compound	saturation magnetisation (lab-measured) [T]
MnAs (0 K)	1.1
LuFeO3 (orthorhombically distorted perovskite)	0.012
Co0.5Fe0.5 (298 K)	2.5
MnFe2O4 (polycrystal, 298 K)	0.48
Eu1.0Tm2.0Fe5O12 (Ia-3d, film, garnet)	0.14
NiFe2O4 (298 K)	0.34
Fe3O4 (298 K)	0.58
Y3Fe3.75Sc0.25GaO12 (film)	0.04